Values from experiment

Ag (800 K) was studied experimentally, and its linear thermal expansion coefficient equals 23.7 10⁻⁶/K. As measured, P2O5 (amorphous) is found to have a linear thermal expansion coefficient of 13.7 10⁻⁶/K. UO2 (293 to 993 K) was studied experimentally, and its linear thermal expansion coefficient equals 11.5 10⁻⁶/K. LaCu3Fe3MnO12 (cubic A-site ordered perovskite, 240 to 360 K) was studied experimentally, and its linear thermal expansion coefficient equals -1.1 10⁻⁶/K. V3Si (893 to 1093 K) was studied experimentally, and its linear thermal expansion coefficient equals 12 10⁻⁶/K. MgO (900 K) was studied experimentally, and its linear thermal expansion coefficient equals 14.55 10⁻⁶/K. ThO2 (Fm-3m, thorianite, fluorite type) was studied experimentally, and its linear thermal expansion coefficient equals 9.54 10⁻⁶/K. As measured, GaAs (smoothed curve through literature data, 1000 K) is found to have a linear thermal expansion coefficient of 7.19 10⁻⁶/K. As measured, AlPO4 (AlPO-34, CHA-type, along b, 110 to 460 K) is found to have a linear thermal expansion coefficient of -9.27 10⁻⁶/K. LiSrAlF6 (P-31c, lightly Cr-doped, along a) was studied experimentally, and its linear thermal expansion coefficient equals 25 10⁻⁶/K. BN (ceramic, hexagonal, hot-pressed, parallel to pressing direction) was studied experimentally, and its linear thermal expansion coefficient equals 8.4 10⁻⁶/K. As measured, Pt0.8Ir0.2 (273.15 to 373.15 K) is found to have a linear thermal expansion coefficient of 8.3 10⁻⁶/K. As measured, ZrW2O8 (approximate average, 320 to 470 K) is found to have a linear thermal expansion coefficient of -10 10⁻⁶/K. Al2O3 (commercial alumina fibre, typical value) was studied experimentally, and its linear thermal expansion coefficient equals 8.5 10⁻⁶/K. KI (Fm-3m, rock-salt, 12 K) was studied experimentally, and its linear thermal expansion coefficient equals 1 10⁻⁶/K. As measured, AgInSe2 (I-42d, powder, chalcopyrite, average over axes, 751 K) is found to have a linear thermal expansion coefficient of -3.71 10⁻⁶/K. As measured, Si3N4 (ceramic, hot-pressed, typical value) is found to have a linear thermal expansion coefficient of 2.7 10⁻⁶/K. As measured, GaAs is found to have a linear thermal expansion coefficient of 5.72 10⁻⁶/K. As measured, SiO2 (tridymite) is found to have a linear thermal expansion coefficient of 21 10⁻⁶/K. As measured, Ag (annealed, >99.9% purity, 296 K) is found to have a linear thermal expansion coefficient of 18.9 10⁻⁶/K. HfN (ceramic, approximate value, 293 to 1273 K) was studied experimentally, and its linear thermal expansion coefficient equals 6.5 10⁻⁶/K. Pb (Fm-3m, fcc, mean coefficient, 293 to 373 K) was studied experimentally, and its linear thermal expansion coefficient equals 29.1 10⁻⁶/K. As measured, Mg (polycrystal, 123 K) is found to have a linear thermal expansion coefficient of 17.9 10⁻⁶/K. As measured, ZrO2 (P21/c, monoclinic, 293 to 1273 K) is found to have a linear thermal expansion coefficient of 7.1 10⁻⁶/K.